In the laboratory, Na2Mg(CO3)2 (at 589 nm, in the basal plane) shows a refractive index of 1.594.

According to lab measurements, TlV(SO4)2(H2O)12 (at 589 nm, alum) has a refractive index of 1.514.

In the laboratory, Ca(OH)2 (at 589 nm, middle principal value) shows a refractive index of 1.55.

In the laboratory, Si (at 488 nm) shows a refractive index of 4.367.

In the laboratory, Rh (at 589 nm) shows a refractive index of 1.54.

In the laboratory, KH2PO4 (I-42d, at 213.9 nm, tetragonal, along c) shows a refractive index of 1.5461.

According to lab measurements, LiNbO3 (at 550 nm, along c, 300 K) has a refractive index of 2.2.

In the laboratory, KBF4 (at 589 nm, orthorhombic, least principal value, 298 K) shows a refractive index of 1.324.

According to lab measurements, KNbO3 (at 1064.2 nm, orthorhombic, along a, 298 K) has a refractive index of 2.22.

According to lab measurements, LiF (W-doped) has a refractive index of 1.4.

In the laboratory, CdTe (at 1771 nm) shows a refractive index of 2.7223.

In the laboratory, Zn (at 640 nm, along c) shows a refractive index of 3.0132.

In the laboratory, Sb2O3 (at 589.6 nm, cubic (senarmontite)) shows a refractive index of 2.087.

In the laboratory, NaH2AsO4(H2O) (at 535 nm, orthorhombic, greatest principal value) shows a refractive index of 1.5647.

According to lab measurements, Al2PO4(OH)3 (at 589 nm, least principal value) has a refractive index of 1.575.

According to lab measurements, Rb2Mg(SO4)2(H2O)6 (at 718 nm, middle principal value) has a refractive index of 1.4653.